SiO2 (tridymite, strongly stacking-disordered tridymite M, untreated, mean over axes, 293 to 373 K) by measurement -> linear thermal expansion coefficient 14 10⁻⁶/K
Pu (α, along c, 294 to 377 K) by measurement -> linear thermal expansion coefficient 29 10⁻⁶/K
Tm (hcp) by measurement -> linear thermal expansion coefficient 13.3 10⁻⁶/K
InSb (F-43m, zincblende, 300 K) by measurement -> linear thermal expansion coefficient 4.9 10⁻⁶/K
Y2W3O12 (powder, orthorhombic, along b, 293 to 1073 K) by measurement -> linear thermal expansion coefficient -3.06 10⁻⁶/K
Zr (polycrystal, 298 K) by measurement -> linear thermal expansion coefficient 5.76 10⁻⁶/K
BeAl2O4 (olivine, along b) by measurement -> linear thermal expansion coefficient 6.8 10⁻⁶/K
YAlO3 (orthorhombic, along a) by measurement -> linear thermal expansion coefficient 9.5 10⁻⁶/K
Al2O3 (R-3c, ceramic, corundum, 99.5 wt% alumina, commercial substrate, 298 to 1073 K) by measurement -> linear thermal expansion coefficient 8.1 10⁻⁶/K
VOCl (along c, 78 to 300 K) by measurement -> linear thermal expansion coefficient 13.5 10⁻⁶/K
Fe2(MoO4)3 (orthorhombic Sc2(WO4)3 type, along b, 813 to 1073 K) by measurement -> linear thermal expansion coefficient 4.57 10⁻⁶/K
Al2O3 (trigonal) by measurement -> linear thermal expansion coefficient 8.4 10⁻⁶/K
(ZrO2)0.97(Y2O3)0.03 (P42/nmc, polycrystal, tetragonal, 298 to 1073 K) by measurement -> linear thermal expansion coefficient 10.6 10⁻⁶/K
Sb (trigonal, in the basal plane, 298 K) by measurement -> linear thermal expansion coefficient 8.2 10⁻⁶/K
CaZrO3 by measurement -> linear thermal expansion coefficient 10.4 10⁻⁶/K
Cs2CuCl2Br2 (powder, along a, 275 K) by measurement -> linear thermal expansion coefficient 10.5 10⁻⁶/K